Values from experiment

Measurements on PbTe (film, indium-doped, defect-related magnetism, sample-dependent, laser-deposited film) yield a Curie-Weiss temperature of 132.99 K.

Measurements on Gd (P63/mmc, α, along c) yield a Curie-Weiss temperature of 317 K.

Measurements on CePt (Cmcm, CrB type) yield a Curie-Weiss temperature of -16 K.

Measurements on Nd (P63/mmc, polycrystal, dhcp (ABAC), fit with temperature-independent term) yield a Curie-Weiss temperature of 4.3 K.